Laboratory data

According to lab measurements, C (Fd-3m, diamond, indirect, 300 K) has a band gap of 5.4 eV.
According to lab measurements, SiC (P63mc, 4H, indirect, 0 K) has a band gap of 3.3 eV.